Measured properties

Experiments find that GaN (acceptor, -/0, Ga site, for Zn) has a defect level above the valence band of 0.4 eV.
Experiments find that ZnS (donor (0/+), substitutional on cation site, for Fe) has a defect level above the valence band of 2.01 eV.
Experiment gives Si (p-type, electron irradiated at 25 K, for interstitial-boron complex) a defect level above the valence band of 0.45 eV.
Experiments find that Si (ion-implanted impurity, for Hg) has a defect level above the valence band of 0.39 eV.
Experiment gives Si (2e+17 carriers per cm³, acceptor, lowered by heavy doping, for B) a defect level above the valence band of 0.0316 eV.
Experiment gives Si (substitutional, donor (+/0), DLTS activation energy, for Cu) a defect level above the valence band of 0.207 eV.
Experiments find that Ge (acceptor, substitutional, for B) has a defect level above the valence band of 0.01 eV.
Experiments find that C (Fd-3m, diamond, acceptor, for B) has a defect level above the valence band of 0.38 eV.